Measurements on KI yield a melting point of 959.1 K.

Measurements on CdSe (P63mc, wurtzite) yield a melting point of 1531 K.